Measured properties

## Na0.33Mg0.33Al1.67Si4O10(OH)2(H2O)4 (montmorillonite)
Measured results
unit cell: a = 5.17 Å, b = 8.94 Å, c = 15.2 Å

## FeSb2 (marcasite type)
Measured results
unit cell: b = 5.83 Å

## AgInP2O7 (NaFeP2O7 (II) type)
Measured results
unit cell: a = 7.49 Å, b = 8.267 Å, c = 9.833 Å

## K2Pt4Se6 (powder, K2Pt4S6 type)
Measured results
unit cell: a = 7.36 Å, c = 19.35 Å

## Cu5FeS4 (low bornite, tetragonal)
Measured results
unit cell: a = 10.94 Å, c = 21.88 Å

## CaZn12(UO2)(CO3)3(OH)22(H2O)4 (znucalite, triclinic)
Measured results
unit cell: a = 12.692 Å, b = 25.096 Å, c = 11.685 Å

## Al2O3 (chi)
Measured results
unit cell: a = 7.95 Å

## Mo2C (hexagonal (L'3))
Measured results
unit cell: a = 3.002 Å, c = 4.724 Å